MnO(OH) (at 589 nm, manganite) was studied experimentally, and its birefringence equals 0.29.
As measured, SiC (at 589 nm, moissanite) is found to have a birefringence of 0.043.
Be2SiO4 (R-3, at 589 nm, phenakite) was studied experimentally, and its birefringence equals 0.015.
MgAlBO4 (at 589 nm, sinhalite) was studied experimentally, and its birefringence equals 0.038.
As measured, CaCO3 (Pnma, at 589 nm, aragonite, gamma minus alpha) is found to have a birefringence of 0.155.
NaAl3(PO4)2(OH)4 (at 589 nm, brazilianite) was studied experimentally, and its birefringence equals 0.02.
KSrCO3F (at 1064 nm) was studied experimentally, and its birefringence equals 0.1049.
As measured, NaAl(AsO4)F (at 589 nm, durangite, approximate) is found to have a birefringence of 0.05.